Values from experiment

compound, source, refractive index
ZnSe (at 620 nm), experimental, 2.56
"Na21Mg(SO4)10Cl3 (at 589 nm, d'ansite, synthetic)", experimental, 1.489
"Mg(ClO4)2(H2O)6 (at 589 nm, along c)", experimental, 1.458
"NaFe(SO4)2(H2O)6 (C2/c, at 589 nm, amarillite, middle principal value)", experimental, 1.555
"BaSO4 (Pnma, at 397 nm, baryte, middle principal value)", experimental, 1.6544
"Na2Fe(CN)5NO(H2O)2 (at 589 nm, orthorhombic, least principal value)", experimental, 1.56
"Y2SiO5 (at 589 nm, monoclinic, Nd-doped gem, least principal value)", experimental, 1.785
"K2Mg(SO4)2(H2O)4 (at 589 nm, greatest principal value)", experimental, 1.487
"K2MnF5(H2O) (P21/m, at 589 nm, greatest principal value)", experimental, 1.425
"Be4Si2O7(OH)2 (Cmc21, at 589 nm, bertrandite, greatest principal value)", experimental, 1.611
"Xe (at 488 nm, solid, 60 K)", experimental, 1.49
"SiO2 (amorphous, at 404.66 nm, fused silica, 744 K)", experimental, 1.4757
"CdTe (polycrystal, at 8000 nm, 298 K)", experimental, 2.6846
"K2SO4 (at 486 nm, orthorhombic, greatest principal value)", experimental, 1.5029
Au (at 459.2 nm), experimental, 1.426
"Si3N4 (amorphous, film, LPCVD at 850 C, NH3/SiH4 = 6.67)", experimental, 2.012
"Ca3Al6Si18O48(H2O)18 (at 589 nm, epistilbite, least principal value)", experimental, 1.502
"ZnSe (at 3400 nm, CVD material)", experimental, 2.44
"Fe2(SO4)3(H2O)9 (at 589 nm, coquimbite, single listed index)", experimental, 1.55
"MgSO4(H2O)3 (Pbca, at 589 nm, middle principal value)", experimental, 1.497
"Cu(UO2)2(SO4)2(OH)2(H2O)6 (at 589 nm, johannite, Joachimsthal specimen, least principal value)", experimental, 1.572
"CaCO3 (R-3c, calcite, higher of the two principal indices, greatest principal value)", experimental, 1.66
"ZnGeP2 (at 12000 nm, in the basal plane, 300 K)", experimental, 3.0552
"BaTiO3 (Pm-3m, cubic perovskite, visible light, above 120 C)", experimental, 2.43
"LiAlSiO4 (R-3, at 589 nm, eucryptite, in the basal plane)", experimental, 1.572
Ge (approximate), experimental, 4
"HPbBi(VO4)2(H2O)2 (I4122, at 589 nm, pottsite, in the basal plane)", experimental, 2.4
"MgAl2O4 (Fd-3m, at 589 nm, spinel, natural blue gem)", experimental, 1.718
"RbFe(SeO4)2(H2O)12 (at 670.8 nm, alum)", experimental, 1.5047
"KAlSi3O8 (P-1, at 589 nm, microcline, amazonite variety, greatest principal value)", experimental, 1.53
"CaMgSi2O6 (at 589 nm, diopside, least principal value)", experimental, 1.6658
"MgAlBO4 (Pnma, at 589 nm, sinhalite, greatest principal value)", experimental, 1.71